- Se (amorphous, approximate position of broad absorption edge, optical absorption, 298 K): optical gap (experimental) 1.8 eV
- K4Ce2Ta10O30: optical gap (experimental) 2.3 eV
- Bi2O3 (powder, direct-transition Tauc plot, diffuse reflectance Tauc plot): optical gap (experimental) 2.85 eV
- EuS (Fm-3m, NaCl structure, absorption edge, optical absorption, 300 K): optical gap (experimental) 1.64 eV
- Cu0.205Zn0.1618Sn0.122S0.0928Se0.4185 (film, solar cell absorber on soda-lime glass, composition by EDX, Tauc plot from EQE): optical gap (experimental) 1.16 eV
- B (amorphous, film, 0 at% H): optical gap (experimental) 0.7 eV
- ZnO (film, Al-doped, sputtered in pure Ar (oxygen series), Tauc plot): optical gap (experimental) 3.21 eV
- TiO2 (film, optical measurements): optical gap (experimental) 3.6 eV
- Si (amorphous, film, a-Si:H, hydrogenated, n-type, phosphorus-doped, 13 MHz glow discharge): optical gap (experimental) 1.77 eV
- Ge0.28Se0.60Te0.12 (amorphous): optical gap (experimental) 1.8 eV
- Si (amorphous, film, edge extrapolated to zero spin concentration, optical absorption): optical gap (experimental) 1.8 eV
- Ti0.95Nb0.05O2 (ceramic, approximate, extrapolated photoresponse of reduced n-type sintered electrode, photoelectrochemical action spectrum): optical gap (experimental) 2.7 eV
- Si (amorphous, film, E04, absorption coefficient 10^4 cm-1, sputtered, unhydrogenated): optical gap (experimental) 1.44 eV
- GaN (P63mc, film, wurtzite, 4 nm thick polycrystalline printed film, UV-Vis absorption): optical gap (experimental) 3.3 eV
- BiSeI (optical absorption): optical gap (experimental) 1.28 eV
- ZnO (P63mc, film, wurtzite, direct, spray-deposited film): optical gap (experimental) 3.3 eV
- HgGa2Se4 (I-4, if absorption edge analysed as indirect, unpolarized optical absorption): optical gap (experimental) 1.79 eV
- Si (amorphous, film, hydrogenated (a-Si:H), intrinsic, approximate): optical gap (experimental) 1.7 eV
- AgInS2 (film, orthorhombic, direct, polycrystalline spray-pyrolysed film, optical absorption, 298 K): optical gap (experimental) 1.97 eV
- Ga2O3 (β, absorption edge, E parallel to a, polarised optical transmission, along a, 298 K): optical gap (experimental) 4.57 eV
- In2Te3 (β, absorption, 82 K): optical gap (experimental) 1.12 eV
- NiO (film, cubic, 1.4 wt% Cu-doped, direct allowed, annealed at 873 K, Tauc plot): optical gap (experimental) 3.35 eV
- Si0.9H0.1 (amorphous, film, a-Si:H, E04 (absorption coefficient 1e4 cm-1), glow discharge at 300 C, optical absorption): optical gap (experimental) 1.92 eV
- SiC (film, polycrystalline, plasma-CVD at 800 C, mainly hexagonal, indirect extrapolation, approximate, optical absorption): optical gap (experimental) 2.8 eV
- Zn2In2S5 (powder, hexagonal, Kubelka-Munk, exponent 1/2 plot; nanosheet microspheres, diffuse reflectance): optical gap (experimental) 2.61 eV
- TiO2 (amorphous, film, sputtered, annealed at 350 C, absorbance): optical gap (experimental) 3.35 eV
- Si (cubic, indirect): optical gap (experimental) 1.11 eV
- TiO2 (I41/amd, powder, anatase, Fe-doped, Fe/Ti molar ratio 0.10, UV-vis diffuse reflectance): optical gap (experimental) 2.97 eV
- SbSI (light polarized parallel to spontaneous polarization, optical absorption): optical gap (experimental) 1.88 eV
- SnO2 (P42/mnm, rutile, direct transition fit, E parallel c, optical absorption, along c): optical gap (experimental) 3.93 eV
- Ti0.94Ta0.06O2 (film, film grown at 600 °C in 1e-5 Torr oxygen, x approximate): optical gap (experimental) 3.42 eV
- YbB12 (approximate, low-temperature Kondo semiconducting state, optical conductivity): optical gap (experimental) 0.03 eV